Measured properties

ZnTe(N2H4)2 (α) was studied experimentally, and its monoclinic angle β equals 101.3 °.